Experimental results

| composition | unit cell, measured |
|---|---|
| AlSb | a = 6.135 Å |
| Al0.2Si1.8N1.8O1.2 (O-SiAlON, orthorhombic) | c = 4.861 Å |
| Ca3Fe2(OH)8.64(SiO4)0.84 (Ia-3d, hydroandradite) | a = 12.542 Å |
| SrF2 | a = 5.79 Å |